{"formula": "MgFe2O4 (298 K)", "source": "measured", "saturation magnetisation [T]": 0.14}
{"formula": "Li0.5Fe2.5O4 (Fd-3m, spinel)", "source": "measured", "saturation magnetisation [T]": 0.355}
{"formula": "Fe (bcc, 298 K)", "source": "measured", "saturation magnetisation [T]": 2.136}
{"formula": "Ni0.7795Fe0.1489Cu0.0468Mo0.0248", "source": "measured", "saturation magnetisation [T]": 0.8}
{"formula": "Fe (alpha (bcc), 99.99% purity, saturation induction, 298 K)", "source": "measured", "saturation magnetisation [T]": 2.158}
{"formula": "Fe2O3 (powder, γ, acicular recording particles)", "source": "measured", "saturation magnetisation [T]": 0.452}
{"formula": "Ni (Fm-3m, fcc, from measured specific magnetization and density, 288 K)", "source": "measured", "saturation magnetisation [T]": 0.6083}
{"formula": "Y3Fe4.4Al0.6O12 (polycrystal, garnet, 298 K)", "source": "measured", "saturation magnetisation [T]": 0.088}
{"formula": "Eu2Er1Ga0.7Fe4.3O12 (Ia-3d, garnet, flux-grown)", "source": "measured", "saturation magnetisation [T]": 0.0196}
{"formula": "Eu0.8Tm2.2Fe4.5Ga0.5O12 (film, garnet)", "source": "measured", "saturation magnetisation [T]": 0.0708}
{"formula": "Ni", "source": "measured", "saturation magnetisation [T]": 0.643}
{"formula": "Fe", "source": "measured", "saturation magnetisation [T]": 2.202}
{"formula": "Fe0.65Co0.35 (Im-3m, bcc, 298 K)", "source": "measured", "saturation magnetisation [T]": 2.43}
{"formula": "EuO (extrapolated to 0 K, 0 K)", "source": "measured", "saturation magnetisation [T]": 2.413}
{"formula": "Fe79.6Ga11.7Ge8.7 (slow cooled from 1000 C)", "source": "measured", "saturation magnetisation [T]": 1.46}
{"formula": "Y1.47Gd1.5Dy0.03Fe5O12 (polycrystal, garnet, 298 K)", "source": "measured", "saturation magnetisation [T]": 0.09}